Measurements on Ti2AlC (300 K) yield a resistivity of 32 μΩ cm. Measurements on Ti2AlC (211 MAX phase, 300 K) yield a resistivity of 36 μΩ cm.